CaB6 (Richardson work function) | measured | work function 2.86 eV
Re (polycrystal, from Richardson plot) | measured | work function 4.96 eV
Al (average over surfaces) | measured | work function 4.2 eV
Mo ((110) face) | measured | work function 5 eV
LaB6 (effective thermionic value with Richardson constant 29 A/cm2/K2) | measured | work function 2.66 eV
UB2 | measured | work function 3.3 eV
TaB | measured | work function 2.9 eV
ZrO2 (catalyst support, p-type) | measured | work function 5 eV
Tl (P63/mmc, α-Tl, hcp) | measured | work function 4.05 eV
Ag ((111) face, clean surface) | measured | work function 4.7 eV
Ni (fcc) | measured | work function 5 eV
Ag | measured | work function 4.4 eV